Reported measurements

Task: give the experimental result for Fe0.1V0.9H0.50 (body-centred orthorhombic (uncertain)).
Answer: unit cell a = 2.95 Å, b = 3.09 Å, c = 3.36 Å

Task: give the experimental result for CuI (γ).
Answer: unit cell a = 6.1 Å

Task: give the experimental result for Ho0.75Pr0.25Al2.
Answer: unit cell a = 7.88 Å

Task: give the experimental result for Cs3C60 (bct).
Answer: unit cell a = 12.06 Å, c = 11.43 Å